| formula | cohesive energy [kcal/mol], lab-measured |
|---|---|
| Rb (heat of atomisation) | 19.5 |
| P (standard enthalpy of atomization, not 0 K, 298 K) | 75.2 |